Zr5Re24 is a metal (Eg = 0 eV).

ZrSe2 is characterized by a gap of about 1.2 eV.